Experimental results

Researchers measured CaMgSi2O6 (diopside, along [100]) and found that its longitudinal speed of sound is 7.9 km/s.

When CdTe (cubic, along [100], 293 K) is measured, the longitudinal speed of sound is 3 km/s.

Researchers measured ZnSe (cubic, along [100], 300 K) and found that its longitudinal speed of sound is 4.1 km/s.

Researchers measured Fe and found that its longitudinal speed of sound is 6 km/s.

When ZnS (along [100], 300 K) is measured, the longitudinal speed of sound is 4.9 km/s.

Researchers measured CsCl (Pm-3m, polycrystal, CsCl structure, derived from elastic constants and density, VRH average) and found that its longitudinal speed of sound is 2.8 km/s.

When Mg2SiO4 (forsterite, along [101]) is measured, the longitudinal speed of sound is 9 km/s.

Researchers measured ZnS (sphalerite, mean value for mineral) and found that its longitudinal speed of sound is 5.3 km/s.

Researchers measured ScAlO3 (perovskite, isotropic aggregate value) and found that its longitudinal speed of sound is 10 km/s.

Researchers measured Na0.76Ca0.24Al1.24Si2.76O8 (plagioclase, along [011]) and found that its longitudinal speed of sound is 6.3 km/s.

When Mg0.85Fe0.15SiO3 (orthopyroxene, along [010]) is measured, the longitudinal speed of sound is 7 km/s.

Researchers measured CsBr (along [111], 293 K) and found that its longitudinal speed of sound is 2.4 km/s.